Experimental results

NbGe2 (P6222, CrSi2 type) by measurement -> unit cell a = 4.94 Å
Be (P63/mmc, α, hcp, 293 K) by measurement -> unit cell a = 2.28 Å, c = 3.58 Å
Fe (Fm-3m, γ, fcc, high-temperature phase, above 912 C) by measurement -> unit cell a = 3.65 Å
TbB100 (cubic) by measurement -> unit cell a = 23.46 Å
ScP (Fm-3m, powder, NaCl type) by measurement -> unit cell a = 5.31 Å
Y2Ba4Cu7O14 by measurement -> unit cell a = 3.85 Å, b = 3.87 Å, c = 50.29 Å
ScAlMgO4 by measurement -> unit cell a = 3.25 Å, c = 25.2 Å
Ni2P2O7 (α, 803 K) by measurement -> unit cell a = 13.12 Å, b = 8.29 Å, c = 8.97 Å